Measured properties

- K2Cd2(SO4)3 (langbeinite type, average unit cell parameter, high-temperature phase, 443.5 K): unit cell (measured) a = 10.27 Å
- Ag10Hg13 (body-centred cubic): unit cell (measured) a = 10 Å
- CoCr2O4 (Fd-3m, spinel): unit cell (measured) a = 8.33 Å
- Be2SiO4: unit cell (measured) a = 12.46 Å, c = 8.24 Å
- BiSI (orthorhombic, Pnma setting): unit cell (measured) a = 8.44 Å, b = 4.13 Å, c = 10.26 Å
- U3O8 (P-3, high-temperature hexagonal, high-temperature form, on heating orthorhombic U3O8 to 445-600 C): unit cell (measured) a = 6.82 Å, c = 4.14 Å
- HgO (triclinic): unit cell (measured) a = 6.65 Å, b = 5.54 Å, c = 7.01 Å
- Na5YZrSi6O18(H2O)6 (R32, sazykinaite-(Y)): unit cell (measured) a = 10.82 Å, c = 15.81 Å
- AgPbBiSe0.5Te2.5 (cubic): unit cell (measured) a = 6.25 Å
- Mn1.08Bi (P63/mmc, quenched high-temperature phase (QHTP), hexagonal, quenched, metastable; hexagonal cell description): unit cell (measured) a = 4.34 Å, c = 5.97 Å
- PdS (P42/m, B34): unit cell (measured) a = 6.43 Å, c = 6.63 Å
- TlSr2CaCu2O7: unit cell (measured) a = 3.79 Å, c = 12.13 Å